Measured properties

In the laboratory, SiO2 (quartz, static, along c) shows a static permittivity of 4.46.

According to lab measurements, NH4H2PO4 (tetragonal (-42m), in the basal plane) has a static permittivity of 56.

In the laboratory, Al2O3 (at 14 GHz, 773 K) shows a static permittivity of 9.85.

According to lab measurements, Al2O3 (film, electrolytic capacitor dielectric) has a static permittivity of 7.

In the laboratory, Li2Mg1.1Ti0.7Nb0.2O4 (ceramic, rock salt structure, microwave frequency, sintered at 1400 C) shows a static permittivity of 16.19.

According to lab measurements, BaTiO3 (ceramic, poled, clamped (constant strain), perpendicular to poling axis) has a static permittivity of 1260.

In the laboratory, LiNbO3 (trigonal (3m), along c) shows a static permittivity of 32.

In the laboratory, SrSO4 (celestine, along c) shows a static permittivity of 7.7.

According to lab measurements, SiC (3C, 300 K) has a static permittivity of 9.7.

In the laboratory, HfO2 (monoclinic, approximate, 298 K) shows a static permittivity of 18.

According to lab measurements, Si3N4 (ceramic, hot-pressed, typical value) has a static permittivity of 7.9.

In the laboratory, TiO2 (P42/mnm, rutile, in the basal plane) shows a static permittivity of 89.

In the laboratory, SiO2 (alpha quartz, along c, 293 K) shows a static permittivity of 4.6.

According to lab measurements, SiC (tetrahedrally coordinated) has a static permittivity of 9.8.

In the laboratory, ZnSe (F-43m, zincblende, unclamped) shows a static permittivity of 9.1.

In the laboratory, SiO2 (amorphous, fused quartz) shows a static permittivity of 4.